ErGaO3 (orthorhombic perovskite-like) by measurement -> unit cell a = 5.239 Å, b = 5.527 Å, c = 7.522 Å
KRbMn2(BeF4)3 (P213, langbeinite type) by measurement -> unit cell a = 10.187 Å
NiSbS (cubic, same type as NiAsS) by measurement -> unit cell a = 5.922 Å
CoPt3 (disordered state, 1073 K) by measurement -> unit cell a = 3.829 Å
NdNi1.1Ga2.9 (I4/mmm, BaAl4 type) by measurement -> unit cell a = 4.203 Å, c = 10.14 Å
Al4SiO8 (2/1 mullite) by measurement -> unit cell a = 7.588 Å, b = 7.688 Å, c = 2.889 Å
Fe (Im-3m, bcc, high-temperature phase, above 1394 C) by measurement -> unit cell a = 2.932 Å
(XeF5)2PdF6 (orthorhombic) by measurement -> unit cell a = 9.346 Å, b = 12.786 Å, c = 9.397 Å
Nb3B2 (P4/mbm, U3Si2 type) by measurement -> unit cell c = 3.289 Å
U0.986Cr0.014 (β-U, tetragonal, quenched from 720 C, 298 K) by measurement -> unit cell a = 10.59 Å, c = 5.634 Å
CeB4 (tetragonal) by measurement -> unit cell a = 7.205 Å, c = 4.09 Å
K (bcc) by measurement -> unit cell a = 5.333 Å